Reported measurements

According to lab measurements, Co (bulk) has a saturation magnetisation of 1.787 T. According to lab measurements, Gd1.39Y1.62Pb0.03Fe4.13Mn0.64Ga0.20O12 (film, (110) epitaxial garnet film) has a saturation magnetisation of 0.0734 T. According to lab measurements, Li0.5Fe2.5O4 (inverse spinel, 298 K) has a saturation magnetisation of 0.364 T. According to lab measurements, CuFe2O4 (spinel, slow cooled, 298 K) has a saturation magnetisation of 0.17 T. According to lab measurements, Gd (P63/mmc, hcp, 0 K) has a saturation magnetisation of 2.65 T. According to lab measurements, FePd (P4/mmm, L1_0) has a saturation magnetisation of 1.4 T. In the laboratory, Ni0.777Fe0.223 (78.5% Ni, air quenched from 1110 F) shows a saturation magnetisation of 1.07 T. In the laboratory, Co40Fe40B20 (film, thin film about 1-2 nm thick, adjacent to MgO) shows a saturation magnetisation of 1.608 T. According to lab measurements, Fe (purified iron, 99.95% Fe) has a saturation magnetisation of 2.15 T. In the laboratory, HoFeO3 (orthorhombic distorted perovskite, weak ferromagnetism of canted antiferromagnet, along c) shows a saturation magnetisation of 0.0091 T. In the laboratory, Y2.4Eu0.6Ga1.2Fe3.8O12 (film, LPE film on (111) Gd3Ga5O12) shows a saturation magnetisation of 0.0139 T. In the laboratory, Cu0.6Zn0.4Fe2O4 (film, spinel, as-sputtered on glass, 5 mTorr Ar, nanocrystalline, along in-plane, 298 K) shows a saturation magnetisation of 0.158 T. In the laboratory, Co77Cr23 (P63/mmc, film, hcp, 50 nm thick film, 298 K) shows a saturation magnetisation of 0.465 T. In the laboratory, Fe3O4 (magnetite, 293 K) shows a saturation magnetisation of 0.609 T. In the laboratory, Mn1.4Fe1.6O4 (195 K) shows a saturation magnetisation of 0.424 T. According to lab measurements, BaMnZnFe16O27 (W-type, 293 K) has a saturation magnetisation of 0.465 T.